## Ag (polycrystal, for Ag, 946 K)
Measured results
diffusion coefficient: 2.37e-11 cm²/s

## Fe (bcc, for Fe, 1173 K)
Measured results
diffusion coefficient: 4e-11 cm²/s